composition	Debye temperature (experimental) [K]
C (Fd-3m, diamond, low-temperature limit, calorimetric)	2220
Ag (Fm-3m, fcc)	227
LiCl (Fm-3m, NaCl structure, near 0 K, calorimetric, 0 K)	422
Yb (α, at 0 K, elastic)	118
ZnP2 (β, monoclinic)	288
Fe (low temperature limit)	470
Gd (calorimetric)	169
EuS (Fm-3m, NaCl type, from X-ray Debye-Waller factors, diffraction)	205
MgB2 (polycrystal, calorimetric)	965
Sc	345.3
Ni (high-temperature value, from lattice heat capacity)	375
Fe0.92O (Fm-3m, rock salt, Hill average from single-crystal constants, elastic, 298 K)	440.8
RbAg4I5 (derived from measured elastic constants, elastic)	90
Cu2GeS3	252
YNi4B (Bloch-Grüneisen fit, 12-300 K, resistivity)	240
Ne (Fm-3m, fcc, low-temperature limit, calorimetric)	74